Experimental results

formula	bond length (experimental) [Å]
TiN (Fm-3m, NaCl type, for Ti-N)	2.12
LiSbF6 (for Sb-F)	1.89
Li2Sb (short distance in distorted Sb chain, alternating with 356 pm, for Sb-Sb)	2.97
AuF3 (shorter of two distances, for Au-F)	1.92